| composition | heat of fusion [kJ/mol], measured |
|---|---|
| KOH | 9.372 |
| Na2B4O7 (crystalline form) | 81.2 |
| BaSO4 | 40.6 |
| Ag | 11.09 |
| ZnTe (F-43m, zincblende, given as heat of crystallization) | 56 |
| Mg (hcp) | 8.69 |
| BaF2 (γ) | 23.359 |
| TaCl5 | 46.4 |
| CaB4O7 | 113.2 |
| PbBr2 | 16.443 |
| La (γ) | 6.196 |
| LiI | 14.6 |
| GaCl3 | 11.51 |
| SiBr4 | 8.4 |
| Al(PO3)3 | 38.13 |
| Ag2S | 7.87 |
| Sn | 6.694 |
| PbS | 36 |
| Cd | 6.113 |
| Hg (α) | 2.295 |
| NaBrO3 | 28 |
| Sm (cubic) | 8.62 |
| NaCl | 28.18 |
| Pt | 22.17 |